Reported measurements

- SiO2 (amorphous, ion implanted, N2 anneal, for As): diffusion prefactor D0 (measured) 67.25 cm²/s
- Co0.56Ga0.44 (polycrystal, for Co): diffusion prefactor D0 (measured) 259 cm²/s
- Au (fcc, self-diffusion, for Au): diffusion prefactor D0 (measured) 0.09 cm²/s
- Co60Fe15V25 (polycrystal, for Co, 1277 to 1570 K): diffusion prefactor D0 (measured) 10.5 cm²/s